Some typical values of the band gap are 1.52 eV for CuHgSCl and 1.96 eV for Cs2HgSn3Se8.